Measured properties

formula, source, elastic constant C55 [GPa]
"KNbO3 (orthorhombic perovskite, polar axis c, 295 K)", lab-measured, 25
"Mg2SiO4 (forsterite, 298 K)", lab-measured, 81.4
"Mg1.8Fe0.2SiO4 (olivine, natural San Carlos olivine, 298 K)", lab-measured, 76.9